Q: What Debye temperature has been measured for Pd (from data between half the Debye temperature and the Debye temperature, calorimetric)?
A: 300 K.

Task: give the experimental result for Pt (calorimetric).
Answer: Debye temperature 233 K

Q: What Debye temperature has been measured for LaIn3 (Pm-3m, AuCu3 type, Bloch-Grüneisen fit to resistivity, resistivity)?
A: 153 K.

Q: What Debye temperature has been measured for Zr (from data between half the Debye temperature and the Debye temperature, calorimetric)?
A: 250 K.